Values from experiment

formula	bond length (measured) [Å]
Cd0.74Zn1.76Fe(P2O7)2 (C2221, mean of four, P1 site, for P-O)	1.5365
BaPt(CN)4(H2O)4 (intrachain Pt-Pt spacing, for Pt-Pt, 298 K)	3.321
NaGe2N3 (Cmc21, wurtzite-related, mean of 4 bonds, for Ge-N)	1.85
Pr (α, La type, for Pr-Pr, 298 K)	3.6402
AgCl (Fm-3m, rock-salt, for Ag-Cl)	2.773
BaBiO3 (C2/m, type 2 polymorph, monoclinic I2/m, Bi1 site, average of 6 bonds, for Bi-O, 298 K)	2.208
P (violet, for P-P)	2.215
Mg2SiO4 (Fd-3m, spinel, average Si-O distance, for Si-O)	1.66
SbI3 (BiI3 type, three shorter bonds, for Sb-I)	2.87
Fe2SiO4 (Pnma, olivine, first Fe site, two of six bonds, for Fe-O)	2.122
ZnTe (tetrahedral structure, zinc blende or wurtzite, for Zn-Te)	2.642
SiO2 (amorphous, for Si-O)	1.6
Zn(HSeO4)2 (mean, O is hydrogen-bond acceptor, for Se-O)	1.629
Mg2SiO4 (forsterite, mean over M(2) octahedron, for Mg-O)	2.135
Ba2ONa (Cmme, for Ba-O)	2.52
NiS2 (Pa-3, pyrite, for S-S)	2.06
Mg4.95Fe0.05(SiO4)2F1.3(OH)0.7 (P21/c, chondrodite, mean over SiO4 tetrahedron, for Si-O)	1.633
MgCO3 (magnesite, for C-O)	1.285
S (orthorhombic, within S8 ring, for S-S)	2.06
Ca3Cr2(SiO4)3 (uvarovite, mean over octahedral site, for Cr-O)	1.99
CrO2 (P42/mnm, rutile, nearest cation-cation distance, for Cr-Cr, along c)	2.918
NbF5 (four shorter of six M-F distances in octahedron, for Nb-F)	1.77
Rb2Cu(SO4)2(H2O)6 (Tutton salt, Cu-O(7), intermediate bond, for Cu-O, 298 K)	2.031
CsF (face-centered cubic alkali halide, for Cs-F)	3
FeSiF6(H2O)6 (for O-H)	0.92
K4Eu(NCS)7(H2O)6 (C2/c, shorter of two distances, for Eu-O)	2.47
CaCu5 (P6/mmm, CaCu5 type, for Ca-Cu)	2.94
CdS (P63mc, wurtzite, average of bond distances, for Cd-S)	2.52
Mo6S8 (rhombohedral, intracluster d1, longer Mo-Mo bond in Mo6 octahedron, for Mo-Mo)	2.862
H3PO4 (shorter of the listed distances for this pair, for P-O)	1.493
Kr (Fm-3m, fcc, very low temperature, for Kr-Kr)	4.01
Bi0.75Sr0.25MnO3 (Imma, powder, perovskite, Mn-O1 bond, for Mn-O)	1.969